Measured properties

Sn (average isotopic mass 118.1) by measurement -> superconducting temperature 3.7 K
Y0.6Pr0.4Ba2Cu3O7 (ceramic, zero resistance, oxygen content 7-delta with delta at most 0.1, 16O) by measurement -> superconducting temperature 46 K
Nb3Ge (Pm-3n, A15) by measurement -> superconducting temperature 22 K
MgB2 (polycrystal, onset, sintered bulk with minor MgO) by measurement -> superconducting temperature 39 K